(SCl3)(Ti2Cl9) (rhombohedral, for S-Cl) by measurement -> bond length 1.974 Å
ICl (β, intramolecular, first of two inequivalent molecules, for I-Cl) by measurement -> bond length 2.44 Å
YBa2Cu3O6.96 (orthorhombic, Cu1-O4 (apical) bond, for Cu-O, 298 K) by measurement -> bond length 1.849 Å
Li2BeSiO4 (C2221, γ, mean, quenched from 1100 C, for Si-O) by measurement -> bond length 1.635 Å
ZrO2 (P21/c, baddeleyite, for Zr-O) by measurement -> bond length 2.04 Å
Cu7S4 (anilite, Cu(1) site, shortest, for Cu-S) by measurement -> bond length 2.29 Å
Rb5Zr4F21 (average, first ZrF7 polyhedra site, for Zr-F) by measurement -> bond length 2.06 Å
Ca3Si3O9 (wollastonite-Tc, average over Ca-O polyhedra, refined structure, for Ca-O) by measurement -> bond length 2.399 Å
Al (for Al-Al) by measurement -> bond length 2.856 Å
UO2 (for U-O) by measurement -> bond length 2.369 Å
SnWO4 (α, mean, 4-coordinate Sn, for Sn-O) by measurement -> bond length 2.28 Å
Co3(PO4)2 (grand mean over phosphate tetrahedra, for P-O) by measurement -> bond length 1.538 Å
Cs2CuCl4 (Pnma, shorter of two Cu-Cl distances, for Cu-Cl) by measurement -> bond length 2.18 Å
NaI (for Na-I) by measurement -> bond length 3.24 Å
AuXe2(Sb2F11)2 (cis isomer, F-bridged to Sb, for Au-Xe) by measurement -> bond length 2.67 Å
KMg3AlSi3O10(OH)2 (phlogopite, mean, tetrahedral site, Al0.25Si0.75 occupancy, for (Al,Si)-O) by measurement -> bond length 1.651 Å
ZrSb (for Sb-Sb) by measurement -> bond length 3.24 Å
InAs (for In-As) by measurement -> bond length 2.623 Å
YBa2Cu3O7 (Cu(2)-O(2), long bond, for Cu-O) by measurement -> bond length 2.33 Å
ScAuSi (P-6m2, hP6-ScAuSi type, for Au-Au) by measurement -> bond length 2.936 Å
GeSe (Pnma, orthorhombic Pnma, approximate, three nearest neighbours, for Ge-Se) by measurement -> bond length 2.56 Å
Na2Ru(NO)(OH)(NO2)4 (for Ru-O) by measurement -> bond length 1.95 Å
Al2S3 (hexagonal, wurtzite type, for Al-S) by measurement -> bond length 2.31 Å
SiO2 (P6222, β-quartz, for Si-O) by measurement -> bond length 1.616 Å
BaSi2O5 (sanbornite, mean, bridging O (Si-O-Si), for Si-O) by measurement -> bond length 1.66 Å
KAlSi3O8 (microcline, mean of tetrahedron, site T1m, for Si-O) by measurement -> bond length 1.614 Å
UCo (I213, UCo type, for U-Co) by measurement -> bond length 2.65 Å
SnMo6S8 (R-3, rhombohedral, shortest distance from M atom in site 1, for Sn-S) by measurement -> bond length 2.741 Å
BaPt4Ge12 (Im-3, filled skutterudite, for Pt-Ge) by measurement -> bond length 2.505 Å
CdF2 (for Cd-F) by measurement -> bond length 2.333 Å
Fe2B (I4/mcm, CuAl2 type, for Fe-Fe) by measurement -> bond length 2.4 Å
SrAs (for Sr-As) by measurement -> bond length 3.13 Å